formula & method & bond length [Å] \\
\hline
CaFe2(OH)(PO4)2 (Pbam, melonjosephite, mean distance, for P-O) & experiment & 1.54 \\
K2Pt(CN)4Br0.30(H2O)3.2 (tetragonal, for Pt-Pt) & experiment & 2.88 \\
Na3HfF7 (I4/mmm, α-Na3UF7 type, for Hf-F) & experiment & 2.28 \\
Rb2Pt(CN)4Cl0.30(H2O)3 (P4mm, shorter of two intrachain distances, for Pt-Pt, 298 K) & experiment & 2.877 \\
YBa2Cu3O6.76 (polycrystal, in-plane Cu(2)-O(2) distance, for Cu-O) & experiment & 1.938 \\
SrAu2Ge2 (I4/mmm, ThCr2Si2 type, for Au-Ge) & experiment & 2.63 \\
PtAs2 (Pa-3, pyrite type, for Pt-As, 298 K) & experiment & 2.49 \\
BaCl2(H2O)2 (water molecule 2, H-bond O...Cl 3.238 A, for O-H) & experiment & 0.953 \\
Ni5SnB2O10 (Pnma, B(2) site, one of three distances, for B-O) & experiment & 1.43 \\
Hg (R-3m, α, rhombohedral, for Hg-Hg, 78 K) & experiment & 2.993 \\
BaRuO3 (Ru-Ru pairs in face-sharing octahedra, for Ru-Ru) & experiment & 2.55 \\
GeO2 (P42/mnm, rutile, four equatorial bonds, for Ge-O) & experiment & 1.872 \\
(NSOCl)3 (α, for N-S) & experiment & 1.564 \\
KOsNBr4(H2O)2 (Cmc21, for Os-Br) & experiment & 2.486 \\
LiSi (I41/a, for Li-Li) & experiment & 2.725 \\
Cs2MnCl4(H2O)2 (mean of 2 O, for Cs-O) & experiment & 3.59 \\
ICl (β, one of two inequivalent molecules, for I-Cl) & experiment & 2.35 \\
P5N5Cl10 (cyclic pentamer, for P-N) & experiment & 1.52 \\
V3Sb (Pm-3n, A15, for V-V) & experiment & 2.47 \\
Cs (Im-3m, bcc, for Cs-Cs, 293 K) & experiment & 5.35 \\
LiNbO3 (shorter Nb-O bonds, for Nb-O) & experiment & 1.89 \\
LiAlO2 (γ, mean over LiO4 tetrahedron, for Li-O) & experiment & 2 \\
CdS (F-43m, zincblende, for Cd-S) & experiment & 2.51 \\
Cr2AlC (H-AlCCr2 type, hP8, for Cr-C) & experiment & 1.985 \\
LiHSeO4 (O acting as H-bond acceptor, for Se-O) & experiment & 1.633 \\
RaS (Fm-3m, NaCl type (B1), for Ra-S) & experiment & 3.29 \\
HPF3SbF6(HF) (in HPF3+ ion, low temperature, for P-H) & experiment & 1.22 \\
Zr(SO4)2(H2O) (P-1, γ, Zr to water oxygen, for Zr-O) & experiment & 2.19 \\
W (Im-3m, bcc (α), for W-W) & experiment & 2.735 \\
TlSbSe2 (film, oP8, for Sb-Tl) & experiment & 3.07 \\
TiSe2 (CdX2 type (layered), for Ti-Se) & experiment & 2.554 \\
Y2O3 (Ia-3, cubic C-type (bixbyite), C2 site, middle of three pairs, for Y-O) & experiment & 2.268 \\